Table 9. Band-gap energy of some solids
Material	Eg (eV)
IrOs3	0
Os2Sc	0